Task: give the experimental result for Al2O3 (ceramic, 99.5% alumina, 293 K).
Answer: thermal conductivity 34 W/(m K)

Task: give the experimental result for Hg (solid, 229 K).
Answer: thermal conductivity 28 W/(m K)

Q: What thermal conductivity has been measured for Se (gray (trigonal), along c, 273 K)?
A: 4.8 W/(m K).

Q: What thermal conductivity has been measured for C (diamond, 173 K)?
A: 1700 W/(m K).

Task: give the experimental result for ZrSiO4 (I41/amd, zircon, natural mineral, along c, 366 K).
Answer: thermal conductivity 4 W/(m K)

Task: give the experimental result for (Hf0.25Zr0.25Ce0.25)(Y0.125Ca0.125)O2.
Answer: thermal conductivity 1.1 W/(m K)

Q: What thermal conductivity has been measured for KAlSi3O8 (orthoclase, monoclinic, tensor component k11, 298 K)?
A: 2.9 W/(m K).

Q: What thermal conductivity has been measured for SrF2 (260 K)?
A: 10 W/(m K).

Q: What thermal conductivity has been measured for Cu (at 0 or 20 °C)?
A: 394 W/(m K).

Q: What thermal conductivity has been measured for U (orthorhombic, 298 K)?
A: 28 W/(m K).

Q: What thermal conductivity has been measured for NaCl (Fm-3m, 250 K)?
A: 8 W/(m K).

Q: What thermal conductivity has been measured for MgO (ceramic, typical value, 298 K)?
A: 45 W/(m K).

Task: give the experimental result for UO2 (O/U 2.00, 9.6% porosity, 670 K).
Answer: thermal conductivity 4.4 W/(m K)

Task: give the experimental result for KBr (299 K).
Answer: thermal conductivity 2.9 W/(m K)

Task: give the experimental result for Cu (foil).
Answer: thermal conductivity 380 W/(m K)

Q: What thermal conductivity has been measured for BeO (hexagonal, 1478 K)?
A: 17 W/(m K).

Task: give the experimental result for Mo (Im-3m, bcc, 1366 K).
Answer: thermal conductivity 100 W/(m K)

Task: give the experimental result for CrSi2 (doped thermoelectric material).
Answer: thermal conductivity 10 W/(m K)

Task: give the experimental result for Sn (473 K).
Answer: thermal conductivity 60 W/(m K)

Task: give the experimental result for Mg2SiO4 (Pnma, ceramic, forsterite).
Answer: thermal conductivity 3.3 W/(m K)

Task: give the experimental result for Cu (293 K).
Answer: thermal conductivity 372 W/(m K)

Q: What thermal conductivity has been measured for Ag0.89Au0.11 (77 K)?
A: 51 W/(m K).

Task: give the experimental result for Cu (residual resistivity ratio 50, 100 K).
Answer: thermal conductivity 444 W/(m K)

Task: give the experimental result for NaAlSi2O6 (jadeite).
Answer: thermal conductivity 6.7 W/(m K)

Q: What thermal conductivity has been measured for Fe (Armco iron, 99.92% pure, 293 K)?
A: 71 W/(m K).

Q: What thermal conductivity has been measured for Pb (20 K)?
A: 57 W/(m K).

Task: give the experimental result for Ag (listed for metal coatings, 298 K).
Answer: thermal conductivity 429 W/(m K)

Task: give the experimental result for Al2O3 (R-3c, ceramic, α, Lucalox dense alumina).
Answer: thermal conductivity 29 W/(m K)

Q: What thermal conductivity has been measured for Al2O3 (ceramic, substrate ceramic, density 3.8)?
A: 21 W/(m K).

Q: What thermal conductivity has been measured for GaP (p-type, Hall constant 75 cm3/C at 300 K, 150 K)?
A: 210 W/(m K).

Q: What thermal conductivity has been measured for KAl3Si3O10(OH)2 (muscovite, parallel to the layers, in the basal plane)?
A: 5.1 W/(m K).

Task: give the experimental result for SiO2 (amorphous, bulk).
Answer: thermal conductivity 1.1 W/(m K)